Laboratory data

compound	density (measured) [g/cm³]
KAlSi3O8 (C2/m, orthoclase, natural mineral, Spain)	2.556
Al2O3 (R-3c, corundum, specific gravity, synthetic white)	3.99
Pb2(CO3)Cl2 (P4/mbm, phosgenite, measured specific gravity)	6.133
Ta (metal, not powder, 293 K)	16.6
Ti (commercial purity, grade 1, 298 K)	4.51
SiO2 (α-cristobalite (low cristobalite))	2.32
(UO2)3(OH)2(SeO3)2(H2O)5 (haynesite, calculated from X-ray cell)	4.07
Ta (cubic)	16.6
MgCO3(H2O)3 (nesquehonite, calculated from crystal cell)	1.837
CaBi(CO3)OF (P4/nmm, kettnerite)	5.85
Mo (293 K)	10.19
NiAs (nickeline, specific gravity of mineral)	7.8
SiO2 (β-quartz, 853 K)	2.53
Mg(ClO4)2 (given as specific gravity)	2.6
InAs (293 K)	5.672
CaCl2 (Pnnm, C35)	2.152
Tm6FeGe2S14 (hexagonal, calculated from lattice parameters)	5.933
Rb2Co(SO4)2(H2O)6 (298 K)	2.56
Fe3Al2(SiO4)3 (almandite (garnet))	4.25
Mg2Sn (298 K)	3.53
Mo3P	9.087
Ni3N	7.916
NaAl4Fe7(PO4)5(PMo12O40)(OH)16(H2O)56 (paramendozavilite)	3.35
Bi2Te3 (573 K)	7.621
Ni0.910Zn0.090 (293 K)	8.93
AuPb2BiTe2S3 (buckhornite, calculated from X-ray cell)	8.34
PuMn2 (Fd-3m, Cu2Mg type)	11.95
Be4B (tetragonal, theoretical density)	1.94
Ca5(PO4)3F (P63/m, fluorapatite)	3.15
AcH2 (298 K)	8.35
Al2O3 (α, true density, 99.2% pure, fused)	3.94
Sr2AlCO3F5 (stenonite)	3.86